- Li4SiO4 (pseudohexagonal, incongruent): melting point (measured) 1250 °C
- Na2TiSi4O11 (narsarsukite): melting point (measured) 929 °C
- ZrN (cubic): melting point (measured) 2980 °C
- Sb2Sn3 (incongruent, peritectic): melting point (measured) 324 °C
- CaZn: melting point (measured) 430 °C
- Y2O3 (Eu-doped): melting point (measured) 2410 °C
- IF7 (above the 4.77 C sublimation point): melting point (measured) 6.45 °C
- Au2Bi (maldonite): melting point (measured) 373 °C
- Al: melting point (measured) 660.74 °C
- Pt3Ta (congruent): melting point (measured) 2065 °C
- KHS (approximate): melting point (measured) 455 °C
- MgF2 (sellaite): melting point (measured) 1263 °C
- Pd5B2 (congruent): melting point (measured) 1077 °C
- Tl3Bi5: melting point (measured) 213 °C
- Al6Si2O13 (mullite): melting point (measured) 1800 °C
- AlCo (Pm-3m, CsCl type): melting point (measured) 1645 °C